Laboratory data

According to lab measurements, FeTe0.5Se0.5 (composition near x = 0.5, small unspecified Fe excess) has a superconducting temperature of 14 K.
In the laboratory, KC8 (first-stage graphite intercalation compound) shows a superconducting temperature of 0.15 K.
In the laboratory, Er0.8Lu0.2Ni2B2C shows a superconducting temperature of 10.6 K.
According to lab measurements, W60Re40 (Pm-3n, film, A15, composition approximate) has a superconducting temperature of 11 K.
According to lab measurements, Rb2KC60 (fcc, sample No. 2, nominal composition) has a superconducting temperature of 26.4 K.
In the laboratory, YBa2Cu3O6.5 (orthorhombic, Ortho II, oxygen deficiency x near 0.5) shows a superconducting temperature of 60 K.
In the laboratory, Nb3In (Pm-3n, A15, high-pressure synthesis, composition approximate) shows a superconducting temperature of 9.2 K.
In the laboratory, CeIrIn5 (tetragonal, resistive transition, above bulk Tc) shows a superconducting temperature of 1.2 K.
According to lab measurements, PdTe has a superconducting temperature of 3.85 K.
In the laboratory, YBa2Cu3O6.92 shows a superconducting temperature of 92 K.
According to lab measurements, Ti (film, 64 nm thick evaporated film, patterned microbridge) has a superconducting temperature of 0.392 K.
According to lab measurements, CaNiBN (synthesized at high pressure) has a superconducting temperature of 2.2 K.
According to lab measurements, Ag0.21Cd0.19In0.25Pb0.16Bi0.18Te1.00 (Fm-3m, NaCl-type) has a superconducting temperature of 1 K.
According to lab measurements, Bi2Sr2.33Ca0.67Cu2O8 (Cccm, approximate, oxygen content 8+delta) has a superconducting temperature of 95 K.
According to lab measurements, Ir0.69Y0.31 (Fd-3m, C15) has a superconducting temperature of 1.44 K.
According to lab measurements, Ca0.77La0.23FeAsH has a superconducting temperature of 47.4 K.
According to lab measurements, Bi2Sr2CaCu2O8 (over-doped) has a superconducting temperature of 80 K.
In the laboratory, V0.5Ti0.45Zr0.05 (polycrystal, bcc, as cast) shows a superconducting temperature of 7 K.
According to lab measurements, Yb2.75C60 (simple orthorhombic) has a superconducting temperature of 6 K.
According to lab measurements, TaC0.981 has a superconducting temperature of 9 K.
In the laboratory, La2CuO4.1 shows a superconducting temperature of 40 K.
According to lab measurements, LuB2C2 (LaB2C2 type) has a superconducting temperature of 2.4 K.
In the laboratory, Ta3Sb (Pm-3n, A15, highest reported, composition may deviate from 3:1) shows a superconducting temperature of 0.7 K.
In the laboratory, HoBa2Cu3O7 (Pmmm, ceramic, orthorhombic YBa2Cu3O7 type, zero resistance) shows a superconducting temperature of 92 K.
According to lab measurements, V3Rh (Pm-3n, Cr3Si type) has a superconducting temperature of 0.98 K.
In the laboratory, URu2Si2 (body-centred tetragonal) shows a superconducting temperature of 1.2 K.
In the laboratory, Tl2Ba2Ca3Cu4O12 (I4/mmm, 2234, body-centered tetragonal) shows a superconducting temperature of 117 K.
In the laboratory, BaPbO3 shows a superconducting temperature of 0.4 K.
According to lab measurements, HgSn6 (hexagonal) has a superconducting temperature of 5.1 K.
In the laboratory, Sn0.13NbSe1.70 shows a superconducting temperature of 5 K.
In the laboratory, MgB2 (film, onset, best sputtered c-axis oriented films annealed in Mg, below bulk value) shows a superconducting temperature of 35 K.
In the laboratory, YBa2Cu4O8 (nominal, oxygen content at most 8.0) shows a superconducting temperature of 80 K.